Measured properties

Measurements on Be (hexagonal, two atoms per cell, X-ray value from 1930s, angstrom probably kX unit) yield a unit cell of c = 3.578 Å.

Measurements on U3O8 (δ) yield a unit cell of a = 6.7 Å, b = 12.46 Å, c = 8.53 Å.

By experiment, one obtains for Tl0.267Rb0.267Fe2Se2 (I4/mmm, powder, I4/mmm 122 phase, minority phase in phase-separated crystals, along c, 300 K) a unit cell of c = 14.82 Å.

By experiment, one obtains for Mg2Al3 (Fd-3m, β, 673 K) a unit cell of a = 28.49 Å.

Measurements on MgFe(SO4)2(OH)(H2O)7 (botryogen) yield a unit cell of a = 10.5 Å, b = 17.84 Å, c = 7.12 Å.

Measurements on Bi2Sr2Nd1.64Ce0.36Cu2O10 (P4/nmm) yield a unit cell of a = 3.881 Å, c = 17.93 Å.

By experiment, one obtains for CaB6 (Pm-3m, CaB6 type) a unit cell of a = 4.138 Å.

By experiment, one obtains for Ta5Si3 (tetragonal, low-temperature) a unit cell of a = 6.516 Å, c = 11.873 Å.

Measurements on NdCo12B6 (R-3m, SrNi12B6 type, 298 K) yield a unit cell of a = 9.489 Å.

Measurements on Au0.75Cd0.15Zn0.10 (powder, α1, faulted L1_2-type) yield a unit cell of a = 4.071 Å, c = 4.113 Å.

By experiment, one obtains for Ni3GaSb (ε, hexagonal) a unit cell of a = 4.028 Å.

Measurements on KLaSiS4 (monoclinic) yield a unit cell of c = 8.69 Å.

Measurements on LaNi5 (powder, minority phase in La-Mg-Ni alloy) yield a unit cell of c = 3.991 Å.

By experiment, one obtains for EuEr2S4 (CaFe2O4 type, Pbnm setting, a and b interchanged) a unit cell of a = 14.151 Å, b = 11.861 Å.

By experiment, one obtains for PuH2 (cubic, 300 K) a unit cell of a = 5.36 Å.

By experiment, one obtains for NiSe (P63/mmc, film, NiAs type) a unit cell of a = 3.71 Å, c = 5.4 Å.

By experiment, one obtains for ZnS (P63mc, wurtzite, 300 K) a unit cell of a = 3.822 Å, c = 6.26 Å.

By experiment, one obtains for KNiF3 (Pm-3m, cubic perovskite) a unit cell of a = 4.018 Å.

By experiment, one obtains for HgSe (F-43m, film, zincblende, 298 K) a unit cell of a = 6.052 Å.

By experiment, one obtains for CaBa(CO3)2 (alstonite, orthorhombic aragonite-like subcell, superstructure ignored) a unit cell of a = 5 Å, b = 8.78 Å, c = 6.12 Å.

Measurements on U3O8 (orthorhombic) yield a unit cell of a = 6.703 Å.

By experiment, one obtains for Au (face-centered cubic, printed as angstrom, possibly old kX scale, 293 K) a unit cell of a = 4.07 Å.

Measurements on La1.6Sr0.2Nd0.2CuO4 (powder, tetragonal) yield a unit cell of a = 3.768 Å.

Measurements on Ni2MnGa (martensite, pseudo-tetragonal fct, pseudo-tetragonal fct cell, 4.2 K) yield a unit cell of a = 5.92 Å, c = 5.566 Å.

Measurements on Cu2ZnGeS4 (orthorhombic) yield a unit cell of c = 6.18 Å.

By experiment, one obtains for Sn17.2Zn6.8P22I8 (Pm-3n, clathrate type-I) a unit cell of a = 10.842 Å.

Measurements on WF6 (orthorhombic) yield a unit cell of a = 9.603 Å, b = 8.713 Å, c = 5.044 Å.

By experiment, one obtains for Pb5Sb8S17 (plagionite) a unit cell of c = 19.983 Å.

Measurements on HBr (orthorhombic, ordered, deuterated, DBr, 84 K) yield a unit cell of b = 5.614 Å, c = 6.12 Å.

By experiment, one obtains for TbNi4In (F-43m, MgCu4Sn type) a unit cell of a = 7.034 Å.

By experiment, one obtains for Ag14Pt72Si14 (P4/mmm, powder, TlAsPd5 type) a unit cell of a = 3.961 Å, c = 6.993 Å.

Measurements on PbSe yield a unit cell of a = 6.14 Å.